| formula | elastic constant C11 [GPa], measured |
|---|---|
| NH4H2AsO4 (293 K) | 62.2 |
| NaCl | 57.5 |
| FeCr2O4 (chromite, spinel, 298 K) | 322 |
| Ni3Al | 230 |
| RbCl (cubic, 300 K) | 36.24 |
| V (Im-3m, bcc) | 230 |
| Nb (bcc) | 246 |
| W | 522 |
| C (graphite) | 1109 |
| K0.8Na0.2NbO3 (orthorhombic, [001]c-poled multidomain, constant field) | 274 |
| Rb (Im-3m, bcc, extrapolated to 4.2 K from 78-170 K data, 4.2 K) | 3.42 |
| MnO (Fm-3m, NaCl structure) | 224 |